Reported measurements

By experiment, one obtains for BaPb0.75Bi0.25O3 (perovskite-type) a superconducting temperature of 13.4 K.
Measurements on Tl2Ba2Ca2Cu3O10 (polycrystal) yield a superconducting temperature of 113 K.
Measurements on Ba24Ge100 yield a superconducting temperature of 0.24 K.
Measurements on YBa2Cu3O6.5 yield a superconducting temperature of 62 K.
By experiment, one obtains for YBa2Cu3O7 (Pmmm, orthorhombic) a superconducting temperature of 93 K.
Measurements on Ta0.335Nb0.335Hf0.11Zr0.11Sc0.074Mo0.036 (Im-3m, bcc) yield a superconducting temperature of 7.5 K.
Measurements on U6Mn yield a superconducting temperature of 2.31 K.
By experiment, one obtains for TbMo6S8 (hR15) a superconducting temperature of 2 K.
By experiment, one obtains for Bi2Sr2CaCu2O8 (oxygen content unspecified (Oy), self-flux grown) a superconducting temperature of 85 K.
By experiment, one obtains for MgB2 (P6/mmm, film, AlB2 type, epitaxial film over 200 nm on c-plane sapphire, grown by HPCVD) a superconducting temperature of 40.5 K.
Measurements on Bi2Sr2CaCu2O8 (Bi-2212, bulk material, approximate) yield a superconducting temperature of 92 K.
By experiment, one obtains for CoTi2 (cubic) a superconducting temperature of 3.44 K.